Experimental results

- SiO2 (amorphous, surface in air, 296 K): mean surface energy (measured) 0.26 J/m²
- Cu (1300 K): mean surface energy (measured) 1.7 J/m²
- Fe (δ, solid at melting point): mean surface energy (measured) 2.1 J/m²
- Ni (crystal-vapor): mean surface energy (measured) 1.7 J/m²
- Ni (solid-vapor, at the melting point): mean surface energy (measured) 1.8 J/m²
- Fe (δ, extrapolated to the melting point, 1809 K): mean surface energy (measured) 2.1 J/m²
- Au (crystal-vapor surface): mean surface energy (measured) 1.5 J/m²
- Cu (fcc): mean surface energy (measured) 1.8 J/m²
- Ag (just below melting point, approximate): mean surface energy (measured) 1.2 J/m²
- CaO: mean surface energy (measured) 1.3 J/m²
- In (surface tension of solid, 420 K): mean surface energy (measured) 0.67 J/m²
- Al6Si2O13 (mullite): mean surface energy (measured) 0.66 J/m²
- Pb: mean surface energy (measured) 0.5 J/m²
- Pt (1973 K): mean surface energy (measured) 1.9 J/m²
- Ni (at high temperature, in vacuum or inert gas): mean surface energy (measured) 1.7 J/m²
- Al (near the melting point): mean surface energy (measured) 1.1 J/m²
- Au (generally measured at elevated temperature): mean surface energy (measured) 1.3 J/m²
- Cr (Im-3m, bcc): mean surface energy (measured) 2.2 J/m²
- Al2O3 (2143 K): mean surface energy (measured) 0.93 J/m²
- Ag (surface free energy, 1176 K): mean surface energy (measured) 1.1 J/m²
- Co (surface tension of solid, 1678 K): mean surface energy (measured) 2.3 J/m²
- Sn (at melting point, in vacuum): mean surface energy (measured) 0.67 J/m²
- Au (in air): mean surface energy (measured) 1.2 J/m²
- Pb (590 K): mean surface energy (measured) 0.61 J/m²
- Fe (crystal-vapor, generally at elevated temperature): mean surface energy (measured) 1.9 J/m²
- Au (1313 K): mean surface energy (measured) 1.4 J/m²
- Co (in hydrogen, 1627 K): mean surface energy (measured) 2 J/m²
- Ni (in vacuum, 1492 K): mean surface energy (measured) 1.9 J/m²
- Ti (1873 K): mean surface energy (measured) 1.7 J/m²
- Ag (in air, 1023 K): mean surface energy (measured) 1.3 J/m²
- Cu0.84Al0.16 (1073 K): mean surface energy (measured) 1.7 J/m²
- Cr (at melting point): mean surface energy (measured) 2.3 J/m²